Reported measurements

Q: What bond length has been measured for OsO2 (P42/mnm, rutile, four equal bonds of MX6 octahedron, for Os-O)?
A: 2.006 Å.

Task: give the experimental result for BaFe12O19 (M-type hexaferrite, Fe 4f2 site to O3, for Fe-O).
Answer: bond length 2.073 Å

Q: What bond length has been measured for Tl2Ba2CuO6.044 (Tl-2201, tetragonal, sample with Tc 58 K, for Ba-O)?
A: 2.733 Å.

Task: give the experimental result for Cu3Se2 (Cu3Se2 type, tP10, Cu(1) site, for Cu-Se).
Answer: bond length 2.49 Å